Measured properties

Ca0.6Sm0.4Ti0.6Ga0.4O3 (ceramic, microwave frequency) by measurement -> static permittivity 42
KH2PO4 (ferroelectric phase, along ferroelectric axis, along c, 100 K) by measurement -> static permittivity 1100
Al2O3 (film, effective value, 10 nm ALD film on ozone-treated HOPG, approximate) by measurement -> static permittivity 9
KCl (at 5 kHz, 298 K) by measurement -> static permittivity 4.86
GaPO4 (α, along a, 298 K) by measurement -> static permittivity 6.1